As measured, SrB6 is found to have a Debye temperature of 889 K.

TiO2 (tetragonal, 4 K) was studied experimentally, and its Debye temperature equals 758 K.

Os (at 0 K, normal state, calorimetric) was studied experimentally, and its Debye temperature equals 467 K.

Fe2SiO4 (derived from measured elastic moduli at T, elastic, 700 K) was studied experimentally, and its Debye temperature equals 494 K.

Mo (low-temperature limit, calorimetric) was studied experimentally, and its Debye temperature equals 425 K.

Si (diamond, 0 K) was studied experimentally, and its Debye temperature equals 647 K.

As measured, Ru is found to have a Debye temperature of 600 K.

Os (298 K) was studied experimentally, and its Debye temperature equals 400 K.

As measured, Y (α, value at 0 K, calorimetric) is found to have a Debye temperature of 244.4 K.

Cu (low-temperature limit, calorimetric) was studied experimentally, and its Debye temperature equals 339 K.

Nb0.4Mo0.6 (Im-3m, bcc, calorimetric) was studied experimentally, and its Debye temperature equals 429 K.

Tl (from low-temperature heat capacity, calorimetric) was studied experimentally, and its Debye temperature equals 78.5 K.